By experiment, one obtains for Na6Si2O7 (298 K) a formation enthalpy of -3632 kJ/mol.